[experimental] U(UO2)3(PO4)2(OH)6(H2O)2 (at 589 nm, metavanmeersscheite, single value): refractive index = 1.65
[experimental] KH2PO4 (at 694.3 nm, in the basal plane): refractive index = 1.506